Laboratory data

formula, source, band gap [eV]
KTaO3, lab-measured, 3.3
"ZnSe (P63mc, wurtzite, direct)", lab-measured, 2.9
"CdS (hexagonal (greenockite), direct)", lab-measured, 2.42
"PbTe (Fm-3m, NaCl type, direct, at L, 300 K)", lab-measured, 0.31
In2Se3 (α), lab-measured, 1.35
Ca2Sb2O7 (weberite), lab-measured, 3.9
"InP (F-43m, 5e+15 carriers per cm³, sphalerite, n-type, optical absorption, 77 K)", lab-measured, 1.41
SiC (zincblende), lab-measured, 2.3
Sr2FeGe2OS6 (tetragonal), lab-measured, 2.24
"ZnS (cubic, 0 K value, 0 K)", lab-measured, 3.87
"CdGeP2 (I-42d, chalcopyrite, direct, undoped, 300 K)", lab-measured, 1.72
"CdS (F-43m, zincblende)", lab-measured, 2.53
ZnI2, lab-measured, 4.75
"BaTiO3 (thermal gap from high-temperature equilibrium conductivity (above 600 C), conductivity minimum vs PO2)", lab-measured, 3.41
Tm2O3, lab-measured, 5.4
"Ga0.5In0.5P (film, n-type compensated epitaxial film, approximate)", lab-measured, 1.99
"CuInSe2 (exciton ground-state line plus exciton binding energy; Se-annealed, photoluminescence, 4.2 K)", lab-measured, 1.05
"ZnSnAs2 (high-temperature, sphalerite, approximate, 298 K)", lab-measured, 0.7
HfO2 (gate dielectric), lab-measured, 6.0
"ZnO (P63mc, wurtzite, 2 K)", lab-measured, 3.44
Sm2GeSe5, lab-measured, 1.98
"La2O3 (amorphous, film)", lab-measured, 5.4
"SiO2 (amorphous, film, approximate, bulk-like oxide)", lab-measured, 8.95
Hg3Se2Br2, lab-measured, 2.22